Measurements on MoS2 ((001) face, hexagonal, natural molybdenite) yield a Knoop hardness of 32 kgf/mm².
By experiment, one obtains for ZrO2 (ceramic, typical value) a Knoop hardness of 1160 kgf/mm².
By experiment, one obtains for C (graphite, pyrolytic graphite, 1000 g load, cracking likely, along c) a Knoop hardness of 33 kgf/mm².
Measurements on Fe3O4 (magnetite, typical value) yield a Knoop hardness of 575 kgf/mm².
Measurements on WC (298 K) yield a Knoop hardness of 1880 kgf/mm².
Measurements on BaF2 (along [100]) yield a Knoop hardness of 87 kgf/mm².
By experiment, one obtains for TaZr4C5 (100 g load) a Knoop hardness of 1895 kgf/mm².
By experiment, one obtains for MoS2 (molybdenite) a Knoop hardness of 12 kgf/mm².
Measurements on Y2O3 (cubic) yield a Knoop hardness of 690 kgf/mm².
By experiment, one obtains for SiO2 (quartz, 25 g load, along c) a Knoop hardness of 710 kgf/mm².
By experiment, one obtains for SiO2 (amorphous, Type V, dry synthetic) a Knoop hardness of 600 kgf/mm².
Measurements on HfN (film, reactively evaporated on high-speed steel at 550 C, 0.09 Pa) yield a Knoop hardness of 2310 kgf/mm².
By experiment, one obtains for TlBr0.4I0.6 a Knoop hardness of 40 kgf/mm².
Measurements on VC ((001) face, along [100], 77 K) yield a Knoop hardness of 2040 kgf/mm².
Measurements on BaTiO3 yield a Knoop hardness of 580 kgf/mm².
Measurements on USi (Pnma, FeB type, 25 g load) yield a Knoop hardness of 645 kgf/mm².
By experiment, one obtains for Ca5(PO4)3F (apatite) a Knoop hardness of 395 kgf/mm².
By experiment, one obtains for W (Im-3m, (001) face, bcc, along [110]) a Knoop hardness of 375 kgf/mm².
By experiment, one obtains for C (diamond, 110 g load) a Knoop hardness of 8820 kgf/mm².
By experiment, one obtains for LiF (Fm-3m) a Knoop hardness of 99 kgf/mm².
By experiment, one obtains for BaF2 (500 g load) a Knoop hardness of 82 kgf/mm².
By experiment, one obtains for Mo (10 g load, mechanically polished) a Knoop hardness of 391 kgf/mm².
By experiment, one obtains for Se (amorphous) a Knoop hardness of 45 kgf/mm².
By experiment, one obtains for B (polycrystal, 100 g load) a Knoop hardness of 2460 kgf/mm².